Experimental results

By experiment, one obtains for ZnO (film, nanostructured film, hydrothermally grown, calcined at 500 C, Tauc plot, 298 K) an optical gap of 3.3 eV.
By experiment, one obtains for InSb (photon energy where absorption coefficient is 100 cm-1, 298 K) an optical gap of 0.17 eV.
Measurements on ZnO (powder, direct transition assumed, diffuse reflectance) yield an optical gap of 3.36 eV.
By experiment, one obtains for In0.82Ga0.18As0.41P0.59 (film, direct, n-type, not intentionally doped, epitaxial on InP, optical absorption edge fit, 300 K) an optical gap of 1.06 eV.
Measurements on SiC (F-43m, 3C, indirect exciton gap, free-exciton binding energy not added, photoluminescence, 2 to 4 K) yield an optical gap of 2.39 eV.
Measurements on As2Te3 (amorphous, Tauc gap, 298 K) yield an optical gap of 0.82 eV.
By experiment, one obtains for SnS2 (film, annealed at 350 C) an optical gap of 2.38 eV.
By experiment, one obtains for Bi2Fe4O9 (powder, mullite-type, direct transition, calcined above 873 K, diffuse reflectance) an optical gap of 2.13 eV.
By experiment, one obtains for Sn1.32S (Pnma, film, herzenbergite, orthorhombic, direct Tauc plot; sulfur-deficient film heated at 200 C, Tauc plot) an optical gap of 1.88 eV.
Measurements on ZnS (film, cubic, layer in ZnS/CdS bilayer, optical transmission) yield an optical gap of 3.68 eV.
Measurements on CdTe (film, cubic, as-deposited, electroplated at 75 C, Tauc plot) yield an optical gap of 1.52 eV.
Measurements on CdO (table mostly from optical gaps) yield an optical gap of 2.1 eV.